Measured properties

| formula | magnetic order, measured |
|---|---|
| SmRh4B4 (coexists with superconductivity) | antiferromagnetic |
| SrMnO3 | antiferromagnetic |
| RbFeCl3(H2O)2 | antiferromagnetic |
| GdNiSi2 (Cmcm, CeNiSi2 type) | antiferromagnetic |
| FeCr1.6In0.4S4 (Fd-3m, spinel) | ferrimagnetic |
| Ca2CuO3 | antiferromagnetic |
| Nd2PtSi3 | ferromagnetic |
| TmMn6Sn6 (P6/mmm, HfFe6Sn6 type) | antiferromagnetic |
| SmOs4Sb12 (filled skutterudite, weak ferromagnetism) | ferromagnetic |
| GdCo12B6 | ferrimagnetic |
| LuCrO3 (Pnma) | antiferromagnetic |
| Fe0.49Rh0.51 (ferromagnetic above 310 K) | antiferromagnetic |
| FeCl3 (BiI3 type, helical spin arrangement) | antiferromagnetic |
| PrKMnMoO6 (P222, powder, orthorhombic double perovskite) | ferromagnetic |
| NpCo2Si2 (tetragonal) | antiferromagnetic |
| NiNFe3 | ferromagnetic |